Experimental results

Cs2O by measurement -> density 4.68 g/cm³
SiO2 (β-cristobalite, low-temperature tetragonal form, 293 K) by measurement -> density 2.34 g/cm³
Al2PO4F2(OH)(H2O)7 (Fddd, fluellite, calculated from unit cell) by measurement -> density 2.16 g/cm³
ZrSiO4 (I41/amd, zircon, given as specific gravity) by measurement -> density 4.7 g/cm³
As (298 K) by measurement -> density 5.727 g/cm³
Sn (body-centered tetragonal, 293 K) by measurement -> density 7.298 g/cm³
K2Sn(OH)6 (given as specific gravity) by measurement -> density 3.3 g/cm³
Al2O3 (theoretical (fully dense)) by measurement -> density 3.97 g/cm³
Ag2F (293 K) by measurement -> density 8.75 g/cm³
Si3N4 by measurement -> density 3.247 g/cm³
La1.85Sr0.15CuO4 (I4/mmm) by measurement -> density 7 g/cm³
ZnAl2O4 (gahnite) by measurement -> density 4.55 g/cm³
Ta2C (298 K) by measurement -> density 15.1 g/cm³
CuCrSnS4 (Fd-3m, spinel) by measurement -> density 4.587 g/cm³
Mn(H2O)4(N5)2(H2O)4 (205 K) by measurement -> density 1.608 g/cm³
Ta (99.5% purity) by measurement -> density 16.6 g/cm³
Cs (288 K) by measurement -> density 1.8875 g/cm³
MnMgSi2O6 (kanoite) by measurement -> density 3.66 g/cm³
MnSO4(H2O)4 (P21/c) by measurement -> density 2.26 g/cm³
UB4 (P4/mbm, ThB4 type) by measurement -> density 9.38 g/cm³
Na2GeS2(OH)2(H2O)5 (orthorhombic) by measurement -> density 1.943 g/cm³
KBr (673 K) by measurement -> density 2.621 g/cm³
B (α', tetragonal) by measurement -> density 2.31 g/cm³
Cr (initial density of shock-test samples) by measurement -> density 7.13 g/cm³
Pb4FeSb6S14 (jamesonite) by measurement -> density 5.67 g/cm³
FeNi2S4 (Fd-3m, violarite, calculated from X-ray cell) by measurement -> density 4.75 g/cm³
Al6Si2O13 (orthorhombic) by measurement -> density 3.16 g/cm³
Na2Ti3O7 by measurement -> density 3.507 g/cm³
Cd (vacuum distilled, 293 K) by measurement -> density 8.648 g/cm³
Cs2CrO4 (Pnma, H1_6) by measurement -> density 4.237 g/cm³
Cu8ZnFe2Ge2S12 (omariniite, orthorhombic, calculated from X-ray cell) by measurement -> density 4.319 g/cm³
ZrB (given as specific gravity) by measurement -> density 6.7 g/cm³